Laboratory data

Researchers measured CePt2 and found that its Curie-Weiss temperature is -4 K.
When PrP is measured, the Curie-Weiss temperature is 15.5 K.